- LiH (Fm-3m, NaCl type, natural Li, 78 to 300 K): linear thermal expansion coefficient (measured) 21 10⁻⁶/K
- Na (bcc): linear thermal expansion coefficient (measured) 71 10⁻⁶/K
- KMnF3 (cubic, from smoothed lattice parameters, 192.4 K): linear thermal expansion coefficient (measured) 16 10⁻⁶/K
- SiC: linear thermal expansion coefficient (measured) 1.9 10⁻⁶/K